Experimental results

formula, source, unit cell
"Pb2(SO4)(SeO4) (olsacherite, P22_12 setting)", experimental, "a = 8.42 Å, b = 10.96 Å, c = 7 Å"
CuV2O6 (powder), experimental, "a = 9.177 Å, b = 3.554 Å, c = 6.485 Å"
"Ac (cF4, 298 K)", experimental, a = 5.311 Å
"AuCd (β', B19, phase below about 60 °C)", experimental, "a = 3.15 Å, b = 4.85 Å, c = 4.75 Å"